Laboratory data

When Ca0.7Nd0.3Ti0.7Ga0.3O3 (ceramic, at microwave frequency) is measured, the static permittivity is 49.
Researchers measured Tb2O3 (cubic, bulk value) and found that its static permittivity is 13.3.
When Si (undoped) is measured, the static permittivity is 11.8.
When CaSO4(H2O)2 (along x1, 298 K) is measured, the static permittivity is 5.1.
When SiC (4H, in the basal plane, 298 K) is measured, the static permittivity is 9.76.
Researchers measured PbNb2O6 (constant stress, along c, 298 K) and found that its static permittivity is 180.
Researchers measured PbZr0.52Ti0.48O3 (film) and found that its static permittivity is 1300.
Researchers measured ZrTe3O8 (ceramic, microwave, about 4 GHz, 4% porosity) and found that its static permittivity is 68.
Researchers measured BaTiO3 (tetragonal, unclamped, along c) and found that its static permittivity is 168.
When Na0.5K0.5NbO3 (ceramic, perovskite, sintered with 5 mol% LiF, 298 K) is measured, the static permittivity is 415.
When BN (ceramic, hot-pressed, at 1 MHz, 753 K) is measured, the static permittivity is 4.25.
When BaZr0.30Ti0.70O3 (film, perovskite, polycrystalline film on Pt/Ti/SiO2/Si, zero bias field, at 100 kHz) is measured, the static permittivity is 485.
When Yb2O3 (film, cubic bixbyite, polycrystalline ALD film on Si, 298 K) is measured, the static permittivity is 10.
When KAlSi3O8 (orthoclase (adularia), at radio frequency, along b) is measured, the static permittivity is 5.8.
Researchers measured Ba3.28125Pb0.46875Nd9.5Ti18O54 (ceramic, at microwave frequency) and found that its static permittivity is 72.
When Pb0.97Nd0.02(Zr0.54Ti0.46)O3 (ceramic, poled, eps33 at constant stress) is measured, the static permittivity is 1600.
Researchers measured Gd2(MoO4)3 (approximate value) and found that its static permittivity is 10.
Researchers measured CaF2 (Fm-3m, fluorite, radio frequencies, natural mineral) and found that its static permittivity is 6.61.
Researchers measured Pb0.99Sr0.01Zr0.53Ti0.47O3 (ceramic, poled, constant stress (eps33T), along poling axis) and found that its static permittivity is 584.
When Ta2O5 (amorphous, film, at 100 kHz, annealed at 600 C) is measured, the static permittivity is 29.5.
Researchers measured NiTa2O6 (ceramic, at microwave frequency) and found that its static permittivity is 25.
Researchers measured ZnO (P63mc, wurtzite, clamped, along c) and found that its static permittivity is 8.45.
When Li3.04Mg2NbO6 (ceramic, rock-salt type, at 9.85 GHz, nominal composition with excess Li) is measured, the static permittivity is 15.8.
When Sr(Yb0.5Nb0.5)O3 (ceramic, at 8.1 GHz) is measured, the static permittivity is 29.4.
Researchers measured BaSm2Ti5O14 (ceramic, microwave frequency) and found that its static permittivity is 77.
When Pr0.6Gd0.4TiNbO6 (ceramic, at microwave frequency) is measured, the static permittivity is 47.1.
When Al2O3 (at 60 Hz, alumina substrate material) is measured, the static permittivity is 8.5.
Researchers measured PbTiO3 (ceramic, commercial transducer ceramic, may be modified) and found that its static permittivity is 215.
Researchers measured SiC (P63mc, 4H) and found that its static permittivity is 9.76.
When Ba3Mg0.7Co0.3Ta1.4Nb0.6O9 (ceramic, microwave frequency) is measured, the static permittivity is 27.
When Al2O3 (at 1 MHz, 298 K) is measured, the static permittivity is 10.
When KH2PO4 (at 1 kHz, ferroelectric phase, 95 K) is measured, the static permittivity is 2500.